Laboratory data

Measurements on Cr3As2 yield a Curie temperature of 223 K. By experiment, one obtains for NpFe2 (Laves, approximate) a Curie temperature of 500 K. By experiment, one obtains for FePt (Fm-3m, disordered fcc) a Curie temperature of 530 K. Measurements on MnAs (P63/mmc, NiAs type, in 0.1 T field, first-order transition) yield a Curie temperature of 318 K. Measurements on ErFe4B yield a Curie temperature of 620 K. By experiment, one obtains for Cr7Te8 (ordered) a Curie temperature of 350 K. Measurements on Co2TiAl yield a Curie temperature of 128 K. Measurements on Bi0.65Pb0.35Fe0.4Cr0.25Ti0.35O3 (R3, ceramic, B-site ordered double perovskite, rhombohedral R3) yield a Curie temperature of 380 K. By experiment, one obtains for Fe2O3 (γ) a Curie temperature of 848 K. Measurements on Sr2CrReO6 (ordered double perovskite) yield a Curie temperature of 635 K. Measurements on ThCu3Mn4O12 yield a Curie temperature of 430 K. By experiment, one obtains for GdAl2 a Curie temperature of 168 K. By experiment, one obtains for LiZn0.5Mn1.5O4 a Curie temperature of 22 K. By experiment, one obtains for RhMn0.55Sb0.45 (P4/mmm, L1_0) a Curie temperature of 330 K. By experiment, one obtains for Sr2FeReO6 (I4/m, tetragonal double perovskite, measured at 0.1 T) a Curie temperature of 401 K. By experiment, one obtains for HoOs2 (P63/mmc, MgZn2 type) a Curie temperature of 9 K. Measurements on U2N2Bi yield a Curie temperature of 154 K. Measurements on Ba1.42Sr0.58FeMoO6 yield a Curie temperature of 372 K. Measurements on MnCu2Bi yield a Curie temperature of 200 K. Measurements on PaCl4 yield a Curie temperature of 183 K. Measurements on BaNi0.5Zn0.5Fe17O27 (W-type hexaferrite) yield a Curie temperature of 720 K. Measurements on Ho2TiMnO7 (Fd-3m, pyrochlore) yield a Curie temperature of 7.5 K. By experiment, one obtains for ErFe4B a Curie temperature of 640 K. Measurements on Fe3GeTe2 (without topological insulator layer) yield a Curie temperature of 230 K.